Reported measurements

In the laboratory, Ga2O3 (β) shows a unit cell of a = 12.21 Å, b = 3.03 Å, c = 5.79 Å.
In the laboratory, KMg2C60 (fcc, nominal composition, KCl by-product present) shows a unit cell of a = 14.256 Å.
According to lab measurements, Cs3BP2 has a unit cell of a = 9.834 Å, b = 9.674 Å, c = 9.859 Å.
In the laboratory, Ca(Ca0.5W0.5)O3 (Fm-3m, (NH4)3FeF6 type) shows a unit cell of a = 8 Å.
According to lab measurements, Ga6SnTe10 (rhombohedral) has a unit cell of c = 17.75 Å.
According to lab measurements, UIr3B2 (P6/mmm, CeCo3B2 type) has a unit cell of a = 5.369 Å, c = 3.181 Å.
In the laboratory, Ag2CdGeS4 (orthorhombic) shows a unit cell of b = 6.849 Å.
According to lab measurements, Pu (α, mP16, 298 K) has a unit cell of a = 6.183 Å, b = 4.822 Å, c = 10.968 Å.
In the laboratory, Pa (I4/mmm, 298 K) shows a unit cell of a = 3.932 Å, c = 3.238 Å.
In the laboratory, Ba3Cr2WO9 (P63/mmc, hexagonal BaTiO3 type) shows a unit cell of a = 5.75 Å, c = 14.3 Å.
According to lab measurements, K2RuCl6 (Fm-3m) has a unit cell of a = 9.781 Å.
According to lab measurements, ZrB (face-centered cubic) has a unit cell of a = 4.65 Å.
According to lab measurements, Mn (Im-3m, δ-Mn (bcc), phase stable above 1408 K) has a unit cell of a = 3.081 Å.
According to lab measurements, Na6(SO4)2ClF (H58 type, cubic) has a unit cell of a = 10.1 Å.
In the laboratory, TiCl3 (α, 298 K) shows a unit cell of c = 17.617 Å.
In the laboratory, HoBC shows a unit cell of a = 3.384 Å, b = 13.697 Å, c = 3.594 Å.